Co (373 to 473 K) by measurement -> linear thermal expansion coefficient 13.6 10⁻⁶/K
Al2O3 (ceramic, 99.8% Al2O3, 0.2% MgO, 96% dense, 293 to 673 K) by measurement -> linear thermal expansion coefficient 6.8 10⁻⁶/K
Si3N4 (ceramic, β, hot-pressed) by measurement -> linear thermal expansion coefficient 3.28 10⁻⁶/K
Co (273 to 373 K) by measurement -> linear thermal expansion coefficient 15 10⁻⁶/K
BeO (along c, 301 to 747 K) by measurement -> linear thermal expansion coefficient 6.7 10⁻⁶/K
Th (alpha, fcc, 298 to 1273 K) by measurement -> linear thermal expansion coefficient 12.6 10⁻⁶/K
Fe (723 K) by measurement -> linear thermal expansion coefficient 17.21 10⁻⁶/K
Sn (linear, one third of volume coefficient, 300 K) by measurement -> linear thermal expansion coefficient 22.2 10⁻⁶/K
Te (P3121, in the basal plane) by measurement -> linear thermal expansion coefficient 27.5 10⁻⁶/K
Al2O3 (ceramic, 99.9% pure, 73 to 298 K) by measurement -> linear thermal expansion coefficient 3.6 10⁻⁶/K
SnO2 by measurement -> linear thermal expansion coefficient 4.5 10⁻⁶/K
Cu10Zn2Sb4S13 (I-43m, tetrahedrite) by measurement -> linear thermal expansion coefficient 10.35 10⁻⁶/K